Measured properties

[measured] Fe2O3 (hematite, relative to alpha-Fe; hematite in coal coke, for Fe, 298 K): isomer shift = 0.369 mm/s
[measured] NiFeF5(H2O)7 (powder, Fe3+, both of two fitted sites, relative to metallic iron at RT, for Fe, 300 K): isomer shift = 0.33 mm/s
[measured] Fe3O4 (magnetite, relative to alpha-Fe; sextet with 46 T field, for Fe, 297 K): isomer shift = 0.67 mm/s
[measured] Te(OH)6 (monoclinic, vs 125I/Cu source, for Te, 80 K): isomer shift = -1.15 mm/s
[measured] Dy2Fe23B3 (relative to alpha-Fe, 48e3 site, sample listed as amorphous, for Fe, 298 K): isomer shift = 0.019 mm/s
[measured] Sc2Fe3Si5 (relative to Fe metal at room temperature, average over Fe sites, for Fe): isomer shift = 0.18 mm/s
[measured] EuPd2Si2 (relative to EuF3; annealed crystalline sample, for Eu, 295 K): isomer shift = -7.4 mm/s
[measured] Fe3.15Ni17.85Sn2B6 (polycrystal, τ, site III, relative to 57Co(Rh), for Fe, 300 K): isomer shift = 0.03 mm/s
[measured] SbSI (against CaSnO3 (121Sn source), for Sb, 77 K): isomer shift = -15.2 mm/s
[measured] NpO2 (237Np, against Th(Am) source, for Np, 77 K): isomer shift = 3.5 mm/s
[measured] TeF6 (against 125I in Cu source, 35.6 keV line, for Te): isomer shift = -1.4 mm/s
[measured] Ir (dilute 181Ta impurity in host metal (181W source), relative to Ta metal absorber, for Ta, 298 K): isomer shift = -1.84 mm/s